The accepted value for the gap of CsInTe2 is approximately 2.16 eV. For CsCdSmSe3, E_g = 2.47 eV. It takes 3.02 eV to lift an electron across the gap of CsGaSnS4. K2CsSb is characterized by a gap of 1.0 eV.